Values from experiment

| formula | Pockels coefficient [pm/V], experimental |
|---|---|
| LiNbO3 (at 633 nm, trigonal 3m, r13, clamped (high frequency)) | 8.6 |
| KH2PO4 (at 633 nm, r63, adiabatic, about 10 kHz) | 10 |
| SiO2 (at 633 nm, quartz, r41, unclamped) | 0.2 |
| LiNbO3 (r33) | 33 |